Experimental results

As measured, Si (film, mixed 28Si/29Si isotope alloy, annealed multilayer) is found to have a thermal conductivity of 79 W/(m K).